Measured properties

formula & method & refractive index \\
\hline
K3Li2Nb5O15 (tungsten bronze type, ordinary index n0, in the basal plane) & experiment & 2.28 \\
Y2GeO5 (at 589 nm, greatest principal value) & experiment & 1.848 \\
Ca2SiO4(H2O) (at 589 nm, second orthorhombic phase ({100} laths), greatest principal value) & experiment & 1.633 \\
H2O (at 410 nm, ice) & experiment & 1.317 \\
Y3Al5O12 (Ia-3d, at 590 nm, garnet, Nd-doped laser crystal) & experiment & 1.81 \\
Al2O3 (film, at 600 nm, substrate at 300 C or 40 C) & experiment & 1.62 \\
CdS (at 1000 nm, in the basal plane) & experiment & 2.334 \\
Li3Rb(OH)4 (at 589 nm, orthorhombic crystals, greatest principal value) & experiment & 1.547 \\
PbWO4 (at 589 nm, raspite) & experiment & 2.3 \\
Sb (at 600 nm, in the basal plane) & experiment & 1.9499 \\
(NH4)2SiF6 (at 589 nm, cryptohalite) & experiment & 1.3696 \\
CuGaS2 (I-42d, at 2000 nm, in the basal plane) & experiment & 2.5051 \\